Reported measurements

## W (α, chemical diffusion, 5 at% Ru, from highest temperatures, for Ru, 1573 to 2298 K)
Experimental results
activation energy of diffusion: 93.5 kcal/mol

## U (γ, chemical diffusion, solid solution range, for Si, 1123 to 1323 K)
Experimental results
activation energy of diffusion: 45 kcal/mol

## Sn (for Sn)
Experimental results
activation energy of diffusion: 22.8 kcal/mol

## Li (Im-3m, bcc, for Na, 323 to 449 K)
Experimental results
activation energy of diffusion: 12.6 kcal/mol